- Co2Y (amorphous): magnetic order (lab-measured) ferromagnetic
- Cr (Im-3m, bcc, 0 K): magnetic order (lab-measured) antiferromagnetic